Laboratory data

## C2.70FH0.22 (powder, first-stage, hexagonal, average interlayer distance, layers not in registry)
Experimental results
unit cell: c = 5.71 Å

## BaTa2O6 (P6/mmm, hexagonal)
Experimental results
unit cell: a = 21.14 Å, c = 3.917 Å